Reported measurements

WC (at 650 nm) by measurement -> reflectance 44 %
AgSbS2 (miargyrite, white light, natural mineral, mean value) by measurement -> reflectance 34 %